formula	static permittivity (experimental)
Al2O3 (sapphire, at 1 MHz, along c, 298 K)	11.53
InSb (F-43m, zincblende, 300 K)	17.7
Mg2Al4Si5O18 (ceramic, cordierite, approximate)	5
KClO3 (at 60 MHz, 298 K)	5.1
La0.5Ca0.5Zn0.25Ti0.75O3 (ceramic, microwave frequency)	50
Y3Fe5O12 (Ia-3d, garnet, microwave material, real part)	15
PbTe (300 K)	360
ZrSiO4 (I41/amd, zircon, at 100 MHz, in the basal plane, 293 K)	12
PbMg0.2233Nb0.4467Ti0.33O3 (constant strain (clamped), poled along [001], along [001])	680
K0.44Na0.52Li0.04Nb0.76Ta0.2Sb0.04O3 (ceramic)	1503
Ta2O5 (amorphous, film, ALD film deposited at 325 C, about 0.6 at.% H)	25
GaN (300 K)	9.7